By experiment, one obtains for PdH0.008 (α, hydrogen-saturated α-phase, 298 K) a unit cell of a = 3.894 Å.